Experimental results

formula, source, refractive index
"LuF3 (film, at 400 nm, e-beam evaporated)", lab-measured, 1.5